Reported measurements

## Bi1.6Pb0.4Sr2Ca2Cu3O10 (ceramic, Bi-2223, diamagnetic onset, nominal composition, sample also contains Bi-2212)
Experimental results
superconducting temperature: 107 K

## ZrAl2
Experimental results
superconducting temperature: 0.3 K

## Zn (zero magnetic field)
Experimental results
superconducting temperature: 0.85 K

## Bi0.019In0.981
Experimental results
superconducting temperature: 3.86 K

## Mo0.5Re0.5
Experimental results
superconducting temperature: 12.5 K

## Rb2CsC60 (Fm-3m, fcc)
Experimental results
superconducting temperature: 32.5 K

## La0.8K0.2O0.8F0.2FeAs
Experimental results
superconducting temperature: 28.5 K

## Bi (film, approximate, film about 0.01 micron thick)
Experimental results
superconducting temperature: 6 K

## MgB2 (AlB2 type)
Experimental results
superconducting temperature: 39 K

## BaBi3 (tetragonal)
Experimental results
superconducting temperature: 5.69 K

## Bi2Sr2CaCu2O8.01 (ceramic, Bi-2212)
Experimental results
superconducting temperature: 83 K

## LaPd2Sb2 (P4/nmm, polycrystal, CaBe2Ge2 type, zero resistivity)
Experimental results
superconducting temperature: 1.2 K